compound & method & piezoelectric coefficient d25 [pC/N] \\
\hline
MgSO4(H2O)7 (epsomite, 298 K) & experiment & -2.74 \\
Li2SO4(H2O)1 (monoclinic, 298 K) & experiment & 5.5 \\
Li2SO4(H2O) & experiment & -5 \\
Li2SO4(H2O) (monoclinic) & experiment & -5 \\